Laboratory data

Sn3(OH)2OSO4 (orthorhombic) | measured | unit cell a = 13.045 Å